Experimental results

Q: What band gap has been measured for CuInSe2 (direct, n-type)?
A: 1.0 eV.

Q: What band gap has been measured for AgCl (Fm-3m, NaCl-type, indirect, optical absorption)?
A: 3.25 eV.

Task: give the experimental result for BaF2.
Answer: band gap 10.5 eV

Q: What band gap has been measured for AlN (P63mc, wurtzite, gap at the zone centre)?
A: 6.28 eV.

Task: give the experimental result for GeSbBiTe4 (trigonal).
Answer: band gap 0.2 eV

Q: What band gap has been measured for ZnSe (P63mc, wurtzite)?
A: 2.87 eV.

Q: What band gap has been measured for PbS (direct, at L point, 298 K)?
A: 0.42 eV.

Task: give the experimental result for CuInS2 (chalcopyrite).
Answer: band gap 1.54 eV

Task: give the experimental result for Si (amorphous, solar-cell material).
Answer: band gap 1.75 eV

Q: What band gap has been measured for CuCl (γ, direct, 0 K)?
A: 3.39 eV.

Q: What band gap has been measured for Sm2Ti2S2O5?
A: 2.1 eV.

Task: give the experimental result for GaSb (298 K).
Answer: band gap 0.69 eV

Q: What band gap has been measured for Dy4GaSbS9 (orthorhombic)?
A: 2.58 eV.

Task: give the experimental result for SnS2 (n-type, grown by chlorine vapor transport).
Answer: band gap 2.22 eV

Task: give the experimental result for Al0.25Ga0.25In0.5P (direct, near direct-indirect crossover, lattice matched to GaAs).
Answer: band gap 2.23 eV

Q: What band gap has been measured for Si (200 K)?
A: 1.15 eV.

Q: What band gap has been measured for Zn3P2 (direct, 300 K)?
A: 1.5 eV.

Q: What band gap has been measured for As (amorphous, approximate, electrical gap, sputtered film or bulk glass, conductivity vs temperature)?
A: 1.2 eV.

Q: What band gap has been measured for PbTe (Fm-3m, rock salt, direct, at zone edge along <111>, 77 K)?
A: 0.22 eV.

Q: What band gap has been measured for ZnSe (F-43m, sphalerite, at Γ)?
A: 2.58 eV.

Q: What band gap has been measured for ZnS (F-43m, zincblende, 298 K)?
A: 3.56 eV.

Task: give the experimental result for AlAs (indirect, 0 K).
Answer: band gap 2.29 eV

Q: What band gap has been measured for Rb3Sn(PSe5)(P2Se6) (monoclinic)?
A: 1.51 eV.

Task: give the experimental result for Mg2Si (from temperature dependence of resistivity, resistivity versus temperature).
Answer: band gap 0.78 eV